Experimental results

According to lab measurements, MgO (298 K) has an elastic constant C12 of 95.4 GPa. According to lab measurements, CdTe (293 K) has an elastic constant C12 of 36.5 GPa. In the laboratory, Hf (P63/mmc, hcp, contains 4.1 mass% Zr, 173 K) shows an elastic constant C12 of 75.7 GPa. According to lab measurements, CsCl (Pm-3m, CsCl structure, adiabatic, 298 K) has an elastic constant C12 of 9.2 GPa. In the laboratory, Ag (75 K) shows an elastic constant C12 of 97.04 GPa. In the laboratory, NaCl shows an elastic constant C12 of 11.2 GPa. In the laboratory, KF (298 K) shows an elastic constant C12 of 14.27 GPa. In the laboratory, ReO3 (Pm-3m, ReO3 type, 303 K) shows an elastic constant C12 of 7 GPa. In the laboratory, H2O (ice, adiabatic, artificial ice, corrected to -16 C, 257 K) shows an elastic constant C12 of 6.79 GPa. In the laboratory, NaBrO3 (298 K) shows an elastic constant C12 of 19.1 GPa. According to lab measurements, Pd (80 K) has an elastic constant C12 of 176.95 GPa. In the laboratory, CsBr (293 K) shows an elastic constant C12 of 8.4 GPa.